formula, source, unit cell
"LiZr2(PO4)3 (high-temperature NASICON phase, high-temperature phase)", experimental, "a = 8.85 Å, c = 22.4 Å"